Values from experiment

According to lab measurements, Tl2O (298 K) has a formation enthalpy of -42.7 kcal/mol. In the laboratory, SrBr2 (298 K) shows a formation enthalpy of -171.7 kcal/mol. In the laboratory, TiO2 (P42/mnm, rutile, 298 K) shows a formation enthalpy of -226 kcal/mol. In the laboratory, KIO3 shows a formation enthalpy of -126.1 kcal/mol.